Reported measurements

When Re (not corrected for thermal expansion, 800 K) is measured, the resistivity is 50.6 μΩ cm.
When Fe (at 0 or 20 C, not specified which) is measured, the resistivity is 9.71 μΩ cm.
Researchers measured Al (electrical conductivity) and found that its resistivity is 2.78 μΩ cm.
Researchers measured Tl (353 K) and found that its resistivity is 21.3 μΩ cm.
Researchers measured Os (273 K) and found that its resistivity is 9.66 μΩ cm.
Researchers measured Ni (ideally pure, 80 K) and found that its resistivity is 0.55 μΩ cm.
When Pt0.8627Ir0.0995Ru0.0378 is measured, the resistivity is 30.4 μΩ cm.
Researchers measured Cu0.978Ni0.022 (fcc, nominal composition, guide value) and found that its resistivity is 5 μΩ cm.
When Cu0.80Ni0.20 (293 K) is measured, the resistivity is 26.6 μΩ cm.
Researchers measured Mn (cubic) and found that its resistivity is 143 μΩ cm.
Researchers measured Pb (conductivity, cold pressed, 90 K) and found that its resistivity is 6.02 μΩ cm.
Researchers measured Fe0.156Ni0.844 (400 K) and found that its resistivity is 21.1 μΩ cm.
When Cu0.9378Pd0.0622 (293 K) is measured, the resistivity is 7.03 μΩ cm.
Researchers measured C (P63/mmc, graphite, in the basal plane, 298 K) and found that its resistivity is 40 μΩ cm.
Researchers measured Re (hcp, in the basal plane, 700 K) and found that its resistivity is 50.2 μΩ cm.
When Co (373 K) is measured, the resistivity is 9.3 μΩ cm.
When Au (273 K) is measured, the resistivity is 2.06 μΩ cm.
When Cd (ideal, residual resistivity subtracted, 150 K) is measured, the resistivity is 3.6 μΩ cm.
Researchers measured Ta (electrical conductivity) and found that its resistivity is 12.5 μΩ cm.
When Ir0.028Pd0.972 (composition converted from weight percent Ir) is measured, the resistivity is 14.3 μΩ cm.
When Au (99.99+% pure, 293 K) is measured, the resistivity is 2.35 μΩ cm.
When CuAl2 (θ) is measured, the resistivity is 8 μΩ cm.
When Bi (rhombohedral, 373 K) is measured, the resistivity is 160.2 μΩ cm.
Researchers measured Cu (oxygen-free high-conductivity copper, 273 K) and found that its resistivity is 1.56 μΩ cm.